Values from experiment

| composition | Schottky barrier for holes [meV], measured |
|---|---|
| MoTe2 (few-layer flake, back-gated transistor contact, with Pt) | 40 |